Measured properties

Experiments find that Zn has a density of 7.08 g/cm³.